Experiment gives PbSe (film, sample A, for H, 294 to 369 K) an activation energy of diffusion of 0.4 eV.
Experiments find that Au (for Au) has an activation energy of diffusion of 1.86 eV.